{"formula": "SiC (α, 297-layer)", "source": "lab-measured", "unit cell": "a = 3.07 Å"}
{"formula": "Mg17Ce2 (P63/mmc, Ni17Th2 type)", "source": "lab-measured", "unit cell": "a = 10.35 Å, c = 10.26 Å"}
{"formula": "V6O13 (low-temperature monoclinic, 120 K)", "source": "lab-measured", "unit cell": "a = 11.96 Å, b = 3.71 Å, c = 10.06 Å"}
{"formula": "NaClO4 (anhydrite type)", "source": "lab-measured", "unit cell": "a = 7.08 Å, b = 6.53 Å, c = 7.05 Å"}
{"formula": "Be (P63/mmc, hcp, 301 K)", "source": "lab-measured", "unit cell": "a = 2.29 Å"}
{"formula": "YBa2Cu3O6 (tetragonal oxygen-defect perovskite)", "source": "lab-measured", "unit cell": "a = 3.86 Å"}
{"formula": "Dy3Fe62B14 (Im-3m, 298 K)", "source": "lab-measured", "unit cell": "a = 12.34 Å"}
{"formula": "Co(NH3)6Br2 (K2PtCl6 type)", "source": "lab-measured", "unit cell": "a = 10.39 Å"}
{"formula": "La0.6Rh4P12 (Im-3, filled skutterudite)", "source": "lab-measured", "unit cell": "a = 8.06 Å"}
{"formula": "GdFe4.2Ga7.8 (I4/mmm, ThMn12 type)", "source": "lab-measured", "unit cell": "a = 8.72 Å, c = 5.08 Å"}
{"formula": "Sb2NiO4 (P42/mbc, Pb3O4 type)", "source": "lab-measured", "unit cell": "a = 8.35 Å, c = 5.91 Å"}
{"formula": "ZrOs2 (hexagonal)", "source": "lab-measured", "unit cell": "a = 5.19 Å, c = 8.53 Å"}
{"formula": "FeS (tetragonal)", "source": "lab-measured", "unit cell": "a = 3.67 Å, c = 5.03 Å"}
{"formula": "H2SO4(H2O)2", "source": "lab-measured", "unit cell": "a = 13.01 Å, b = 7.98 Å, c = 14.88 Å"}
{"formula": "PrB6 (cubic, CsCl type)", "source": "lab-measured", "unit cell": "a = 4.13 Å"}
{"formula": "Fe0.976Pd0.024 (α)", "source": "lab-measured", "unit cell": "a = 2.88 Å"}
{"formula": "SmFe1.1Al0.9 (P63/mmc, MgZn2 type)", "source": "lab-measured", "unit cell": "a = 5.4 Å, c = 8.75 Å"}
{"formula": "AlB12 (α, tetragonal, 300 K)", "source": "lab-measured", "unit cell": "a = 10.16 Å, c = 14.27 Å"}
{"formula": "Pb0.78Sn0.22Te (orthorhombic, 197 K)", "source": "lab-measured", "unit cell": "a = 4.54 Å, b = 4.54 Å, c = 6.42 Å"}
{"formula": "Sr(Ca0.33Ta0.67)O3 (hexagonal ordered Ba(Sr0.33Ta0.67)O3 type perovskite)", "source": "lab-measured", "unit cell": "a = 5.76 Å, c = 7.1 Å"}
{"formula": "LiAlSi2O6 (spodumene)", "source": "lab-measured", "unit cell": "a = 9.46 Å, b = 8.39 Å, c = 5.22 Å"}
{"formula": "ZrNi (CrB type (Bf))", "source": "lab-measured", "unit cell": "a = 3.27 Å, b = 9.94 Å, c = 4.1 Å"}
{"formula": "CrF5 (orthorhombic)", "source": "lab-measured", "unit cell": "a = 5.5 Å, b = 7.4 Å, c = 16.3 Å"}
{"formula": "MoP2 (MoP2 type)", "source": "lab-measured", "unit cell": "a = 3.15 Å, b = 11.18 Å, c = 4.98 Å"}
{"formula": "Ag2Ba6CdSn4S16 (cubic)", "source": "lab-measured", "unit cell": "a = 14.73 Å"}
{"formula": "Cs2Sb2Sn3S10 (monoclinic)", "source": "lab-measured", "unit cell": "a = 7 Å, b = 13.46 Å, c = 10.4 Å"}
{"formula": "Ba2ZnFe18O30 (U-type hexagonal ferrite, along a)", "source": "lab-measured", "unit cell": "a = 5.88 Å"}
{"formula": "ErBa2Cu3O7 (powder, orthorhombic, oxygen content not determined, O7 nominal, 298 K)", "source": "lab-measured", "unit cell": "b = 3.88 Å, c = 11.65 Å"}
{"formula": "ZnGa2S4 (I-4, thiogallate)", "source": "lab-measured", "unit cell": "a = 5.27 Å, c = 10.44 Å"}
{"formula": "BiFe0.98Mn0.02O3 (film, Pnma, on 120 nm Sr2Bi4Ti5O18 buffer, minority phase with R3c)", "source": "lab-measured", "unit cell": "a = 5.61 Å, b = 15.71 Å, c = 11.12 Å"}
{"formula": "Sr4Ru3O10", "source": "lab-measured", "unit cell": "a = 3.9 Å, c = 28.57 Å"}
{"formula": "HfFe2 (P63/mmc, MgZn2 type (C14))", "source": "lab-measured", "unit cell": "a = 4.98 Å, c = 8.14 Å"}